Reported measurements

By experiment, one obtains for SiC (ceramic, hot-pressed, mean coefficient, 773 K) a linear thermal expansion coefficient of 4.5 10⁻⁶/K.
By experiment, one obtains for Si3N4 (ceramic, hot pressed) a linear thermal expansion coefficient of 3.28 10⁻⁶/K.
Measurements on AlN (substrate material) yield a linear thermal expansion coefficient of 4.6 10⁻⁶/K.
Measurements on Dy (P63/mmc, hcp, 298 K) yield a linear thermal expansion coefficient of 8.6 10⁻⁶/K.